Reported measurements

## Si (LSI chip)
Lab-measured results
linear thermal expansion coefficient: 2.4 10⁻⁶/K

## Ca0.8Mg1.2Si2O6 (clinopyroxene, along c, 143 to 973 K)
Lab-measured results
linear thermal expansion coefficient: 6.8 10⁻⁶/K